Reported measurements

## Si (acceptor, doubly negatively charged state, for vacancy)
Experimental results
defect level below the conduction band: 0.11 eV

## Si (Er-related deep trap, Er-implanted and annealed, for Er)
Experimental results
defect level below the conduction band: 0.51 eV

## Ge (donor, substitutional, approximate value, for P)
Experimental results
defect level below the conduction band: 0.01 eV

## C (Fd-3m, diamond, donor, carrier activation energy, for P)
Experimental results
defect level below the conduction band: 0.6 eV

## GaAs (F-43m, zincblende, donor, for O)
Experimental results
defect level below the conduction band: 0.17 eV

## Ge (acceptor -/2-, substitutional, enthalpy corrected for capture barrier, for Fe)
Experimental results
defect level below the conduction band: 0.292 eV

## Si (n-type, introduced by Au sputter deposition, for VO complex (A-centre))
Experimental results
defect level below the conduction band: 0.172 eV

## Si0.7Ge0.3 (film, -/-- transition, relaxed epilayer, n-type P-doped, apparent activation energy, for divacancy)
Experimental results
defect level below the conduction band: 0.32 eV

## GaN (donor, electron-irradiated 0.7-1 MeV, approximate, for N vacancy)
Experimental results
defect level below the conduction band: 0.06 eV

## Si (ion-implanted impurity, for Mn)
Experimental results
defect level below the conduction band: 0.43 eV

## GaAs (donor on As site, for Se)
Experimental results
defect level below the conduction band: 0.00579 eV

## GaN (deep level in Si-doped GaN, for Si)
Experimental results
defect level below the conduction band: 0.37 eV

## Ge (deep level of multiply occupiable impurity, for Fe)
Experimental results
defect level below the conduction band: 0.27 eV

## Si (interstitial Mg, double donor, first donor level, for Mg)
Experimental results
defect level below the conduction band: 0.11 eV

## Si (minority-carrier trap, p-type Czochralski Si, for oxygen precipitate)
Experimental results
defect level below the conduction band: 0.17 eV

## NaCl (thermal ionization energy of F' centre, from thermal lifetime, for F' centre (anion vacancy with two electrons))
Experimental results
defect level below the conduction band: 0.91 eV